## ZnSe (acceptor, cation site, for Na)
Measured results
defect level above the valence band: 124 meV

## SiC (acceptor, approximate, same for all polytypes, for Al)
Measured results
defect level above the valence band: 200 meV

## ZnSe (film, acceptor, corrected to unstrained, extrapolated to 0 K, for O)
Measured results
defect level above the valence band: 84 meV

## Si (acceptor, substitutional, at liquid-helium temperature, for Ga)
Measured results
defect level above the valence band: 72 meV

## Si (double donor, ++/+, approximate, for Pt)
Measured results
defect level above the valence band: 70 meV

## AlN (wurtzite, acceptor, approximate, for Mg)
Measured results
defect level above the valence band: 630 meV

## Si (double acceptor, -/2- transition, thermal activation energy, for Zn)
Measured results
defect level above the valence band: 617 meV

## GaP (acceptor, for Mn)
Measured results
defect level above the valence band: 388 meV